Q: What linear thermal expansion coefficient has been measured for Mo2C (hexagonal)?
A: 5.6 10⁻⁶/K.

Task: give the experimental result for SiO2 (amorphous, fused silica, differential measurement combined with reference sample's absolute expansion, 298 to 313 K).
Answer: linear thermal expansion coefficient 0.486 10⁻⁶/K

Task: give the experimental result for W2C (hexagonal, 298 to 2273 K).
Answer: linear thermal expansion coefficient 4.7 10⁻⁶/K

Q: What linear thermal expansion coefficient has been measured for Mg (P63/mmc, hcp, 293 to 373 K)?
A: 26.1 10⁻⁶/K.

Task: give the experimental result for H2O (hexagonal ice, 270 K).
Answer: linear thermal expansion coefficient 50 10⁻⁶/K

Q: What linear thermal expansion coefficient has been measured for H2O (P63/mmc, ice Ih, one third of volume expansion, 273 K)?
A: 53 10⁻⁶/K.

Task: give the experimental result for TiSi2.
Answer: linear thermal expansion coefficient 13.9 10⁻⁶/K

Task: give the experimental result for Er (along a, 400 K).
Answer: linear thermal expansion coefficient 6.2 10⁻⁶/K

Q: What linear thermal expansion coefficient has been measured for Y2O3 (300 K)?
A: 6.4 10⁻⁶/K.

Q: What linear thermal expansion coefficient has been measured for SiC (ceramic)?
A: 4.35 10⁻⁶/K.

Q: What linear thermal expansion coefficient has been measured for LiIO3 (along c, 200 K)?
A: 40 10⁻⁶/K.

Q: What linear thermal expansion coefficient has been measured for Cs8Cd4Sn42 (powder, clathrate type I, 20 to 298 K)?
A: 9.7 10⁻⁶/K.

Task: give the experimental result for MgGa2O4 (spinel, 298 K).
Answer: linear thermal expansion coefficient 6 10⁻⁶/K

Q: What linear thermal expansion coefficient has been measured for C (polycrystal, graphite, fired graphite, 293 to 373 K)?
A: 8 10⁻⁶/K.

Q: What linear thermal expansion coefficient has been measured for Si (800 K)?
A: 4.3 10⁻⁶/K.

Task: give the experimental result for Sc (in the basal plane, 1200 K).
Answer: linear thermal expansion coefficient 11.9 10⁻⁶/K

Q: What linear thermal expansion coefficient has been measured for Dy2Zr2O7 (Fm-3m, ceramic, fluorite, 1273 K)?
A: 10.8 10⁻⁶/K.

Q: What linear thermal expansion coefficient has been measured for Mg (approximate value, near room temperature)?
A: 25.9 10⁻⁶/K.

Q: What linear thermal expansion coefficient has been measured for La5Si3 (593 to 1173 K)?
A: 11 10⁻⁶/K.

Q: What linear thermal expansion coefficient has been measured for BeO (P63mc, wurtzite, along a, 291 K)?
A: 5.3 10⁻⁶/K.

Q: What linear thermal expansion coefficient has been measured for Ti (polycrystal, commercially pure, JIS grade 2, 298 K)?
A: 8.4 10⁻⁶/K.

Q: What linear thermal expansion coefficient has been measured for FeTe2 (along c, 600 K)?
A: 15 10⁻⁶/K.

Task: give the experimental result for Mn (cubic, approximate, 293 K).
Answer: linear thermal expansion coefficient 23 10⁻⁶/K

Task: give the experimental result for Mg (close-packed hexagonal, 293 to 573 K).
Answer: linear thermal expansion coefficient 28 10⁻⁶/K